Values from experiment

Researchers measured Ti4O7 (γ, triclinic cell, 298 K) and found that its unit cell is a = 5.6 Å. When CaIn2(PO4)2(HPO4) is measured, the unit cell is a = 6.571 Å, b = 20.237 Å, c = 6.657 Å. When CaAl4O7 (grossite) is measured, the unit cell is a = 12.94 Å, b = 8.91 Å, c = 5.446 Å. Researchers measured ErBa2Cu3O7 (ceramic, orthorhombic YBa2Cu3O7 type) and found that its unit cell is a = 3.82 Å, b = 3.88 Å, c = 11.65 Å. Researchers measured BN (r-BN, 298 K) and found that its unit cell is a = 2.504 Å, c = 10 Å. Researchers measured As (α (metallic, rhombohedral), 299 K) and found that its unit cell is a = 3.76 Å, c = 10.548 Å. When ZrO2 (cotunnite) is measured, the unit cell is a = 3.328 Å, b = 5.565 Å, c = 6.503 Å. When CuInSe2 (I-42d, chalcopyrite, 300 K) is measured, the unit cell is a = 5.78 Å. When TbNi0.75Ga1.25 (KHg2 type) is measured, the unit cell is a = 7.038 Å, b = 4.328 Å, c = 7.48 Å. When Th8Al4H12 (I4/mcm, 83 K) is measured, the unit cell is a = 7.667 Å, c = 6.397 Å. Researchers measured LaCrO3 (perovskite, cubic or pseudocubic cell) and found that its unit cell is a = 3.874 Å. When Mn4Si7 (P-4c2, Mn4Si7 type) is measured, the unit cell is a = 5.534 Å, c = 17.55 Å. Researchers measured Ge (Fd-3m, diamond, 298 K) and found that its unit cell is a = 5.64 Å. Researchers measured Ca2YFe3O8 (orthorhombic vacancy-ordered perovskite) and found that its unit cell is a = 5.456 Å, b = 11.226 Å, c = 5.545 Å. When AuCu (tetragonal) is measured, the unit cell is a = 3.99 Å. Researchers measured Np2S3 (α, orthorhombic) and found that its unit cell is a = 3.98 Å, b = 7.39 Å, c = 15.5 Å. Researchers measured Pb3B(PO4)3 (orthorhombic) and found that its unit cell is a = 6.946 Å, b = 14.199 Å, c = 21.116 Å. Researchers measured Na2UF6 (δ, hexagonal) and found that its unit cell is a = 6.11 Å, c = 7.25 Å. When Si4S6Br4 (triclinic) is measured, the unit cell is a = 9.582 Å, b = 9.606 Å, c = 9.426 Å. When UO3 (P-3m1, α) is measured, the unit cell is a = 3.979 Å, c = 4.176 Å. When Li2CoPO4F (orthorhombic) is measured, the unit cell is a = 10.452 Å, b = 6.391 Å, c = 10.874 Å. Researchers measured Au0.25Rh0.75 (Fm-3m, film, fcc, metastable solid solution, ion-beam mixed multilayers (400 keV Kr+, 77 K)) and found that its unit cell is a = 3.914 Å. When H (P63/mmc, β, hcp, low-temperature solid) is measured, the unit cell is a = 3.776 Å, c = 6.162 Å. When Co3Th7 (P63mc, D10_2) is measured, the unit cell is a = 9.833 Å, c = 6.2 Å. When TmFe2O4 (R-3m, (1,1)-type) is measured, the unit cell is a = 3.473 Å. When Sr3Ta4Ti4O21 (P63/mcm, powder, hexagonal) is measured, the unit cell is a = 9 Å, c = 11.5 Å. Researchers measured Pb9Sb8S21 (semseyite) and found that its unit cell is a = 13.48 Å, b = 11.87 Å, c = 24.48 Å. When Eu1.4Ce0.6RuSr2Cu2O10 (nominal formula, oxygen deficient) is measured, the unit cell is a = 3.846 Å, c = 28.5 Å. Researchers measured Pb3In(PO4)3 (I-43d, powder, eulytite) and found that its unit cell is a = 10.228 Å. When IrZr2 (I4/mcm) is measured, the unit cell is a = 6.512 Å, c = 5.673 Å. Researchers measured Rh2Al5 (approximate composition, alloy with 29.1 at% Rh) and found that its unit cell is a = 7.889 Å, c = 7.853 Å. When TiO2 (brookite) is measured, the unit cell is a = 9.174 Å, b = 5.449 Å, c = 5.138 Å.